| compound | ferroelectric Curie temperature [°C], experimental |
|---|---|
| Ba9MgNb14O45 | -25 |